As (R-3m, A7, 293 K) by measurement -> unit cell a = 3.763 Å, c = 10.555 Å
Li (P63/mmc, α (hcp), 78 K) by measurement -> unit cell a = 3.111 Å
KOH (monoclinic, 298 K) by measurement -> unit cell a = 3.95 Å, b = 4 Å, c = 5.73 Å
BaFe1.6Cr0.4As2 (I4/mmm, powder, ThCr2Si2 type, tetragonal, 298 K) by measurement -> unit cell a = 3.968 Å, c = 13.167 Å
RhAs3 (Im-3, CoAs3 type (D02)) by measurement -> unit cell a = 8.453 Å
Yb2Pb4S7 (orthorhombic) by measurement -> unit cell a = 13.63 Å, b = 23.481 Å, c = 4.025 Å
LaAg (Pm-3m, polycrystal, CsCl type, 298 K) by measurement -> unit cell a = 3.814 Å
Cs2(TiO)P2O7 by measurement -> unit cell a = 7.275 Å, b = 9.452 Å, c = 13.569 Å